Band gap
- TlS₂: 1.4 eV
- TlFeSe₂: 0.68 eV
- Bi₆Tl₃: 0 eV
- Tl₂GeS₃: 2.3 eV
- Tl₄CdI₆: 2.8 eV
- Tl₂SiS₃: 2.6 eV
- Tl₃SbS₃: 1.8 eV
- Tl₂Mn₂O₇: 1.6 eV
- TlGaSn₂Se₆: 1.86 eV
- Nb₃Tl: 0 eV